{"formula": "Hg0.776Cd0.224Te (conduction-band edge, 77 K)", "source": "experimental", "electron mass [m_e]": 0.008}